Experimental results

[experimental] FeS: density = 4.9 g/cm³
[experimental] P4N4Br8 (293 K): density = 3.439 g/cm³
[experimental] Na2Cu(SO4)2(H2O)2 (kroehnkite): density = 2.92 g/cm³
[experimental] ZrSi: density = 5.654 g/cm³
[experimental] Sm (α (rhombohedral), 298 K): density = 7.536 g/cm³
[experimental] ZnTe (F-43m, zincblende): density = 5.7 g/cm³
[experimental] Ni (Fm-3m, fcc, about 99.8% pure, vacuum-melted, 293 K): density = 8.885 g/cm³
[experimental] PbCO3 (cerussite, 299 K): density = 6.581 g/cm³
[experimental] Nb5Si3 (α): density = 7.13 g/cm³
[experimental] PbU4O13(H2O)4 (Cmc21, fourmarierite, from X-ray cell): density = 5.978 g/cm³
[experimental] Ba (bcc, 293 K): density = 3.59 g/cm³
[experimental] AcH2 (298 K): density = 8.35 g/cm³
[experimental] Zn (298 K): density = 7.04 g/cm³
[experimental] MgAl2O4 (ceramic, cubic spinel): density = 3.61 g/cm³
[experimental] Cr (Im-3m, bcc, 293 K): density = 7.22 g/cm³
[experimental] CuSiO3(H2O) (R-3, dioptase): density = 3.31 g/cm³
[experimental] LiAlH4 (monoclinic): density = 0.917 g/cm³
[experimental] NiAs (298 K): density = 7.77 g/cm³
[experimental] As (yellow, cubic): density = 1.97 g/cm³
[experimental] CuO (given as specific gravity): density = 6.4 g/cm³
[experimental] CuCr2O7(H2O)2 (triclinic): density = 2.286 g/cm³
[experimental] Mn2O3 (bixbyite, 298 K): density = 5.032 g/cm³
[experimental] Al2Si2O5(OH)4 (powder, kaolin, pigment, printed as specific gravity): density = 2.5 g/cm³
[experimental] CaMg(CO3)2 (R-3, dolomite, approximate, 298 K): density = 2.84 g/cm³
[experimental] NbC (cubic): density = 7.85 g/cm³
[experimental] Sn (body-centred tetragonal, 293 K): density = 7.298 g/cm³
[experimental] Ni0.162Cd0.838 (P-43m, NiCd5 type, primitive cubic gamma): density = 8.9 g/cm³
[experimental] TaB2 (hexagonal): density = 12.5 g/cm³
[experimental] Ce(NO3)3(H2O)6 (P-1): density = 2.38 g/cm³
[experimental] V3O5 (Magnéli phase): density = 4.76 g/cm³
[experimental] GaCl3 (298 K): density = 2.47 g/cm³
[experimental] MnS (Fm-3m, alabandite, printed as specific gravity): density = 4 g/cm³